- Cu2Se (α, cubic): electronic permittivity (experimental) 11.6
- ZnS (P63mc, wurtzite, 298 K): electronic permittivity (experimental) 5.13